Table 6. Band gap of some solids
Material	E_g (eV)
Bi2O2(OH)(NO3)	3.24
Bi4B2O9	3.02
nickel chromite (NiCr2O4)	1.8
Ba3Zn6(TeO6)(Si2O7)2	4.4